Measured properties

## In2Se3 (film, γ, defect wurtzite, co-evaporated film, optical studies)
Lab-measured results
optical gap: 2.1 eV

## SnO2 (P42/mnm, film, rutile, undoped, hydrothermal nanosheet film, UV-vis absorption)
Lab-measured results
optical gap: 3.6 eV